[experimental] Fe (at 563.5 nm): extinction coefficient = 3.3
[experimental] Th (at 488 nm): extinction coefficient = 3.5
[experimental] Mo (at 436 nm, bulk sample): extinction coefficient = 3.3
[experimental] Zn (at 578 nm): extinction coefficient = 4.7
[experimental] Al (film, at 578 nm, evaporated): extinction coefficient = 6.3
[experimental] Cr (film, at 1938 nm): extinction coefficient = 5
[experimental] SiO (amorphous, at 14000 nm): extinction coefficient = 0.3
[experimental] GaAs (at 540 nm, 300 K): extinction coefficient = 0.31
[experimental] Pb (at 10600 nm, 298 K): extinction coefficient = 38
[experimental] Cu (at 560 nm, 298 K): extinction coefficient = 2.6
[experimental] Mo (at 476.8 nm): extinction coefficient = 3.6
[experimental] Fe (film, at 1500 nm, indicative, varies with preparation): extinction coefficient = 5.5